Reported measurements

[measured] LuMnO3 (P63cm, hexagonal): spontaneous polarisation = 7.5 μC/cm²
[measured] Zn0.9Li0.1O (P63mc, ceramic, wurtzite, corrected from ceramic to single-crystal value using measured grain orientation, along c): spontaneous polarisation = 0.9 μC/cm²
[measured] NH4Fe(SO4)2(H2O)12 (alum, 86 K): spontaneous polarisation = 0.4 μC/cm²
[measured] LiNbO3 (298 K): spontaneous polarisation = 70 μC/cm²
[measured] BaTiO3 (tetragonal, within a single domain): spontaneous polarisation = 26 μC/cm²
[measured] KNbO3 (tetragonal perovskite, at the Curie point, just below transition): spontaneous polarisation = 26 μC/cm²
[measured] CaB3O4(OH)3(H2O) (235 K): spontaneous polarisation = 0.5 μC/cm²
[measured] Li(N2H5)SO4 (along c, 300 K): spontaneous polarisation = 0.3 μC/cm²